[measured] KAlSi3O8 (orthoclase, 298 K): standard entropy = 52.47 cal/(mol K)
[measured] NaAlSiO4 (nepheline, 298 K): standard entropy = 29.6 cal/(mol K)
[measured] CuS (covellite, 298 K): standard entropy = 15.9 cal/(mol K)
[measured] Al6Si2O13 (mullite, 298.15 K): standard entropy = 60.8 cal/(mol K)
[measured] LiF (298 K): standard entropy = 8.6 cal/(mol K)
[measured] C (298.15 K): standard entropy = 1.372 cal/(mol K)
[measured] Sn (white, 298 K): standard entropy = 12.29 cal/(mol K)
[measured] BiCl3 (298 K): standard entropy = 41 cal/(mol K)
[measured] ZrSiO4 (tetragonal, 298 K): standard entropy = 20.2 cal/(mol K)
[measured] Pb (298 K): standard entropy = 15.6 cal/(mol K)
[measured] NiO (298 K): standard entropy = 9.2 cal/(mol K)
[measured] LaS (298 K): standard entropy = 17 cal/(mol K)
[measured] TlHF2 (298 K): standard entropy = 34.92 cal/(mol K)
[measured] CoO (Fm-3m, NaCl type, 298 K): standard entropy = 12.65 cal/(mol K)
[measured] B2O3 (amorphous, glass, 298 K): standard entropy = 18.6 cal/(mol K)
[measured] LiAlSi2O6 (β spodumene, 298 K): standard entropy = 36.9 cal/(mol K)
[measured] Hg2Cl2 (298 K): standard entropy = 46.2 cal/(mol K)
[measured] NaAlSi2O6 (dehydrated analcite, 298.15 K): standard entropy = 41.93 cal/(mol K)
[measured] NiTe2 (P-3m1, 298 K): standard entropy = 28.76 cal/(mol K)
[measured] AgI (298 K): standard entropy = 27.6 cal/(mol K)
[measured] HgBr2 (298 K): standard entropy = 43 cal/(mol K)
[measured] CdCl2 (298 K): standard entropy = 27.5 cal/(mol K)
[measured] ScN (298 K): standard entropy = 7.1 cal/(mol K)
[measured] BN (298 K): standard entropy = 3.67 cal/(mol K)
[measured] NiO (nonstoichiometric compound, 298 K): standard entropy = 9.1 cal/(mol K)
[measured] TeO2 (298 K): standard entropy = 16.99 cal/(mol K)
[measured] FeWO4 (ferberite, monoclinic, 298 K): standard entropy = 31.5 cal/(mol K)
[measured] In2O3 (298 K): standard entropy = 24.9 cal/(mol K)
[measured] Hg2I2 (yellow, 298.16 K): standard entropy = 57.2 cal/(mol K)
[measured] FeWO4 (298 K): standard entropy = 31.5 cal/(mol K)
[measured] CaSiO3 (α (pseudowollastonite), 298 K): standard entropy = 20.9 cal/(mol K)
[measured] Ni(IO3)2 (298 K): standard entropy = 51 cal/(mol K)